Measured properties

According to lab measurements, TaN has a superconducting temperature of 13 K.

In the laboratory, Tc0.97Co0.03 (hcp) shows a superconducting temperature of 6.65 K.

In the laboratory, RuSr2GdCu2O8 shows a superconducting temperature of 48 K.

In the laboratory, Pb0.18Bi0.82 (metastable intermediate phase, transformation at 90 K) shows a superconducting temperature of 6.5 K.

In the laboratory, Zr (crystalline bulk element, uncharged) shows a superconducting temperature of 0.61 K.

In the laboratory, C (1.8e+21 carriers per cm³, diamond, heavily boron-doped, p-type) shows a superconducting temperature of 4.5 K.

In the laboratory, YBa2Cu4O8 (ceramic, 124, onset) shows a superconducting temperature of 81 K.

In the laboratory, NbN (film, ion-beam sputtered, CH4 added to N2, may contain carbon) shows a superconducting temperature of 11.6 K.

In the laboratory, PdH0.89 shows a superconducting temperature of 3.5 K.

In the laboratory, Ti0.5Hf0.25Nb0.25 (homogenized and cold-worked 99.9%, approximate) shows a superconducting temperature of 6.8 K.

In the laboratory, Nb3Sn (approximate value) shows a superconducting temperature of 17 K.

According to lab measurements, La2NiGe3 (polycrystal, AlB2-derived hexagonal, transition midpoint) has a superconducting temperature of 0.4 K.

In the laboratory, YBa2Cu2.85Ni0.15O7 (onset; nominal O7) shows a superconducting temperature of 54 K.

According to lab measurements, YBa2Cu3O6.84 (Pmmm, orthorhombic) has a superconducting temperature of 88 K.

According to lab measurements, NbN0.92 (cubic) has a superconducting temperature of 16.3 K.

According to lab measurements, Ta (bcc) has a superconducting temperature of 4.47 K.

In the laboratory, LuRh1.2Sn4 (film, sputtered, annealed at 600 °C, RRR 43) shows a superconducting temperature of 3.75 K.

In the laboratory, Ce3PdIn11 (P4/mmm) shows a superconducting temperature of 0.42 K.

According to lab measurements, TmRh4B4 (LuRh4B4 type, oC108) has a superconducting temperature of 5.4 K.

According to lab measurements, EuBa2Cu3O7 (oxygen content approximate) has a superconducting temperature of 95 K.

In the laboratory, Ba0.53K0.47BiO3 (onset) shows a superconducting temperature of 24 K.

According to lab measurements, Nb3Ge (film, ion-beam sputtered film annealed at 750 C, maximum value) has a superconducting temperature of 16 K.

In the laboratory, Hg0.85S0.15Ba2CuO4.3 (P4/mmm, polycrystal, Hg-1201, onset, as-prepared, nominal composition, excess oxygen undetermined) shows a superconducting temperature of 62 K.

According to lab measurements, PdH has a superconducting temperature of 9.5 K.